Reported measurements

composition, source, unit cell
"YSi2 (P6/mmm, AlB2 type)", measured, "a = 3.85 Å, c = 4.14 Å"
"MnSiO3 (rhodonite, triclinic cell)", measured, "b = 12.2 Å, c = 6.7 Å"